Reported measurements

Q: What formation enthalpy has been measured for BaO (298 K)?
A: -582 kJ/mol.